{"formula": "As2S3 (α, orpiment, 298.15 K)", "source": "experimental", "formation enthalpy [kJ/mol]": -86}
{"formula": "Mg3Si2O5(OH)4 (antigorite, 298.15 K)", "source": "experimental", "formation enthalpy [kJ/mol]": -4360}